## Zr5Ti7O24 (ordered alpha-PbO2-type superstructure)
Lab-measured results
unit cell: a = 14.36 Å, b = 5.33 Å, c = 5.02 Å

## LiOH(H2O) (monoclinic (B36))
Lab-measured results
unit cell: a = 7.37 Å, b = 8.26 Å, c = 3.19 Å

## LaNi5 (powder, minority phase in La-Mg-Ni alloy)
Lab-measured results
unit cell: c = 3.98 Å

## Mn3GaC (Pm-3m, antiperovskite)
Lab-measured results
unit cell: a = 3.9 Å